When K2Si2O5 (orthorhombic) is measured, the density is 2.46 g/cm³.